Some typical values of the band gap are 3.6 eV for HgBr2 and 2.41 eV for Cd2Hg2Br2S2.